Experiment gives MnCr2O4 (spinel) a Curie temperature of -233 °C.